What is the band gap of LuCu2Si2? It has none, as it is a metal.

What is the band gap of CuAl? It has none, as it is a metal.